formula	formation enthalpy (experimental) [kJ/mol]
Ba(H2PO4)2 (298.15 K)	-3137